Experiment gives Pb4Y2TiWO12 (ceramic) a ferroelectric Curie temperature of 323 K.

Experiment gives Bi2WO6 a ferroelectric Curie temperature of 1220 K.

Experiments find that Sm2(MoO4)3 (orthorhombic) has a ferroelectric Curie temperature of 463 K.

Experiments find that Sr0.5Ba0.5MnO3 (ceramic) has a ferroelectric Curie temperature of 400 K.

Experiments find that Ni3B7O13I (boracite, first-order, cubic to orthorhombic Pca2_1 on cooling) has a ferroelectric Curie temperature of 68 K.

Experiments find that SbSI has a ferroelectric Curie temperature of 288 K.

Experiments find that KNO3 (upper of two listed Curie temperatures, other 383 K) has a ferroelectric Curie temperature of 397 K.

Experiment gives Ni3B7O13I (boracite, continuous transition, simultaneously magnetic and ferroelastic) a ferroelectric Curie temperature of 61.5 K.

Experiment gives SbSBr a ferroelectric Curie temperature of 22.8 K.

Experiment gives K0.95Li0.05Ta0.5Nb0.5O3 (heating run) a ferroelectric Curie temperature of 371 K.

Experiments find that Ba0.5Sr0.5TiO3 (bulk) has a ferroelectric Curie temperature of 248 K.

Experiment gives BaTiO3 (approximate, cubic to tetragonal transition) a ferroelectric Curie temperature of 415 K.

Experiment gives PbZr0.95Ti0.05O3 (ceramic) a ferroelectric Curie temperature of 503 K.

Experiments find that Bi2WO6 (russellite) has a ferroelectric Curie temperature of 1223 K.

Experiments find that PbTiO3 (perovskite, cubic-tetragonal transition) has a ferroelectric Curie temperature of 763 K.

Experiments find that BaZr0.01Ti0.99O3 (ceramic, permittivity maximum at 1 kHz) has a ferroelectric Curie temperature of 392 K.

Experiment gives Pb5Ge3O11 a ferroelectric Curie temperature of 451 K.

Experiments find that TlGaSe2 (doped with 0.1% Fe) has a ferroelectric Curie temperature of 108.5 K.

Experiments find that KTa0.94Nb0.06O3 (Nb content approximate (about 6%)) has a ferroelectric Curie temperature of 52 K.

Experiments find that TbMnO3 (Pnma, orthorhombic Pbnm, improper, onset of spiral magnetic phase) has a ferroelectric Curie temperature of 27 K.

Experiments find that LuFeO3 (P63cm, film, hexagonal, metastable film on YSZ(111)) has a ferroelectric Curie temperature of 1020 K.

Experiments find that BaTiO3 (bulk) has a ferroelectric Curie temperature of 400 K.

Experiments find that Sr0.61Ba0.39Nb2O6 (permittivity peak at lowest frequency, relaxor) has a ferroelectric Curie temperature of 354 K.

Experiments find that HCl (solid) has a ferroelectric Curie temperature of 98.36 K.

Experiments find that BaTi0.9Zr0.1O3 (ceramic, perovskite) has a ferroelectric Curie temperature of 363 K.

Experiments find that SrAlF5 has a ferroelectric Curie temperature of 715 K.

Experiments find that RbFe(MoO4)2 (P-3m1, spin-spiral induced ferroelectricity) has a ferroelectric Curie temperature of 3.8 K.

Experiments find that BaTiO3 has a ferroelectric Curie temperature of 405 K.

Experiments find that BiSBr (first-order transition) has a ferroelectric Curie temperature of 108 K.

Experiment gives Gd2(MoO4)3 a ferroelectric Curie temperature of 433 K.

Experiments find that GdFeO3 (orthorhombic perovskite, magnetically induced, at Gd ordering) has a ferroelectric Curie temperature of 2.5 K.

Experiments find that LiNbO3 has a ferroelectric Curie temperature of 1430 K.